According to lab measurements, Na2Ru(NO2)5(H2O)2 (at 589 nm, middle principal value) has a refractive index of 1.6.
According to lab measurements, BaSnO3 (Pm-3m, at 355 nm, cubic perovskite) has a refractive index of 2.4.